Reported measurements

formula	zone-centre LO phonon (experimental) [cm⁻¹]
InP	345
ZnSe (zincblende)	250